compound, source, Seebeck coefficient [μV/K]
"Ge0.82Mn0.18Te (polycrystal, 2.8e+21 carriers per cm³, rhombohedral, p-type, 298 K)", experimental, 40.64
Os (100 K), experimental, -3.2
Mo3Si, experimental, -1
Pd (273 K), experimental, -9.7
"Ti (orientation average, 273 K)", experimental, 4.5
"Na (older Pb reference scale, 273 K)", experimental, -5.8
Ni (solid at the melting point), experimental, -44
"LaB6 (polycrystal, hot-pressed, values corrected to or at zero porosity, 298 K)", experimental, 0.1
Pt (1600 K), experimental, -25.67
VC0.85 (cubic), experimental, -2.9
"GdB66 (Fm-3c, 1.5e+15 carriers per cm³, YB66 type, p-type, 300 K)", experimental, 390
"Ba7.81Ga15.72Si29.83 (6.3e+21 carriers per cm³, 298 K)", experimental, -35